Experimental results

As measured, Tl2Se (298 K) is found to have a formation enthalpy of -22.12 kcal/mol.